Reported measurements

[measured] TiC0.96: shear modulus = 205 GPa
[measured] MgO (Fm-3m, periclase): shear modulus = 129.4 GPa
[measured] Co (polycrystal, 298 K): shear modulus = 74.82 GPa
[measured] NiAl (B2, 298 K): shear modulus = 71.5 GPa
[measured] LiF (polycrystal, cubic, 293 K): shear modulus = 48 GPa
[measured] NaI (Fm-3m, rock salt, Hill average of single-crystal constants, 300 K): shear modulus = 9.13 GPa
[measured] GaSb (polycrystal, 298 K): shear modulus = 34 GPa
[measured] Re (hexagonal): shear modulus = 178 GPa
[measured] CaTiO3 (perovskite, Voigt-Reuss-Hill average, 298 K): shear modulus = 104 GPa
[measured] Cu0.838Al0.121Zn0.041 (solid solution): shear modulus = 46 GPa
[measured] Cu: shear modulus = 49.27 GPa
[measured] Pt0.678Rh0.322 (20 wt% Rh, 1373 K): shear modulus = 67.7 GPa
[measured] Ag: shear modulus = 26.2 GPa
[measured] Gd2O3 (polycrystal, monoclinic, zero porosity, read from graph, 293 K): shear modulus = 58 GPa
[measured] SiC (β, relaxed, resolved on {111}<110> slip system): shear modulus = 149.7 GPa
[measured] Cd (polycrystal): shear modulus = 21.56 GPa
[measured] KCl0.205Br0.795 (Fm-3m, rock salt, Hill average from single-crystal constants, 298 K): shear modulus = 8.08 GPa
[measured] NaBr: shear modulus = 11.6 GPa
[measured] NaCl (298 K): shear modulus = 14.4 GPa
[measured] GaAs (F-43m, zincblende, isotropic polycrystal average): shear modulus = 48.8 GPa
[measured] Ni (approximate value): shear modulus = 77 GPa
[measured] Cu (maximum over crystal directions, 298 K): shear modulus = 75.4 GPa
[measured] Pt: shear modulus = 59.7 GPa
[measured] B4C (average of two sources, 298 K): shear modulus = 186.5 GPa